Values from experiment

CdS (film, direct, spray-deposited (ESAVD) film, UV-visible spectrophotometry) | lab-measured | optical gap 2.44 eV
FeSi2 (film, β, indirect, approximate, epitaxial on Si(111), optical absorption) | lab-measured | optical gap 0.74 eV
CuGaSe2 (film, on ITO glass, optical transmission) | lab-measured | optical gap 1.63 eV
ZnO (P63mc, powder, wurtzite, approximate, from absorption edge, diffuse reflectance) | lab-measured | optical gap 3.2 eV
NaH3(SeO3)2 (approximate value, optical absorption edge, 298 K) | lab-measured | optical gap 4.9 eV
LaGdCuO4 (charge-transfer gap, taken at optical conductivity peak, reflectivity, in the basal plane, 290 K) | lab-measured | optical gap 1.8 eV
HfO2 (film, monoclinic, indirect, 250 nm sputtered film on quartz, UV absorption, 298 K) | lab-measured | optical gap 5.92 eV
ZnO (film, dc reactive sputtered on glass, annealed at 673 K, optical transmittance) | lab-measured | optical gap 3.28 eV
SnO2 (film, Sb-doped, RF magnetron sputtered at 300 °C, Burstein-shifted, absorption edge plot) | lab-measured | optical gap 3.58 eV
Zn4Sb3 (film, β, direct-transition Tauc fit, as-grown nanocrystalline film, Zn-rich by EDX (65 at% Zn), Tauc plot) | lab-measured | optical gap 1.27 eV
Cu2Te (approximate, optical) | lab-measured | optical gap 1.04 eV
SnO2 (film, Al-doped, p-type, 298 K) | lab-measured | optical gap 4.1 eV